Experimental results

According to lab measurements, Cu (for Bi, 1074 to 1349 K) has a diffusion prefactor D0 of 0.77 cm²/s.
In the laboratory, CdTe (for Sn, 973 to 1198 K) shows a diffusion prefactor D0 of 0.083 cm²/s.
In the laboratory, Cu2O (for In, 873 to 1053 K) shows a diffusion prefactor D0 of 2.4e-08 cm²/s.
In the laboratory, Fe (Im-3m, bcc, least-squares fit to combined data, for C, 233 to 623 K) shows a diffusion prefactor D0 of 0.00394 cm²/s.